Reported measurements

Q: What band gap has been measured for Bi2O3 (direct, bulk)?
A: 2.6 eV.